Laboratory data

As measured, Zn (hexagonal, adiabatic, 295 K) is found to have an elastic constant C13 of 53 GPa.